Reported measurements

HgBa2CaCu2O6 (tetragonal, unspecified oxygen excess) by measurement -> unit cell c = 12.652 Å
TmFe2O4 (R-3m, (1,1)-type) by measurement -> unit cell c = 25.01 Å
VC0.65 (Fm-3m, B1 (NaCl)) by measurement -> unit cell a = 4.128 Å
Tl2Ba2Ca2Cu3O10 (Tl-2223) by measurement -> unit cell a = 3.87 Å, c = 35.6 Å